Values from experiment

| formula | activation energy of diffusion [kcal/mol], measured |
|---|---|
| Ti (polycrystal, β, first of two Arrhenius terms, for Cr, 1223 to 1873 K) | 35 |
| Bi2O3 (polycrystal, for Bi, 873 to 983 K) | 21 |
| Sn (for Sb, along c, 463 to 499 K) | 29 |
| Ni0.81Fe0.19 (for Fe, 1223 to 1523 K) | 53 |
| Na (polycrystal, for Na, 273 to 371 K) | 10 |
| Al (for Ag, 644 to 928 K) | 28 |
| Cu0.606Ni0.186Zn0.208 (polycrystal, for Zn, 1021 to 1213 K) | 45 |
| Ti (β, for O, 1180 to 1303 K) | 36 |
| Ag3Sn (polycrystal, for Ag, 473 to 673 K) | 22 |
| Cu0.84Al0.16 (for Al, 1073 K) | 54 |
| Nb0.89Ti0.11 (for Nb, 1993 to 2433 K) | 91 |
| Cu0.525Zn0.475 (Im-3m, β, A2 bcc, 47-48 at% Zn, disordered, for Zn, 772 to 991 K) | 19 |
| Pb (polycrystal, for Au, 463 to 573 K) | 8.9 |
| KAlSi3O8 (C2/m, orthoclase, natural Or94 grains, cylindrical diffusion model, for Rb, along ac plane, 973 to 1073 K) | 73 |
| Co (chemical diffusion, 0.5 at.% W, for W, 1373 to 1573 K) | 57 |
| Mg2SiO4 (olivine, Fe-Mg interdiffusion, for Fe, along c, 1173 to 1373 K) | 58 |
| Al0.2083Ni0.7416Ti0.0501 (for Ni, 1173 to 1573 K) | 62 |
| Be (polycrystal, tritium tracer, arc-cast, for H, 473 to 1223 K) | 4.4 |
| Fe0.9967Mo0.0033 (14C tracer, for C, 773 to 1073 K) | 29 |
| Fe (Im-3m, α, δ, ferromagnetic state, for Fe, 911 to 1041 K) | 61 |
| Ti (polycrystal, β, high-energy term of two-exponential fit, for Fe, 1193 to 1923 K) | 61 |
| V (polycrystal, for Cr, 1233 to 1473 K) | 65 |
| Zn (for Zn, along c, 473 to 688 K) | 22 |
| Ag (for Au) | 46 |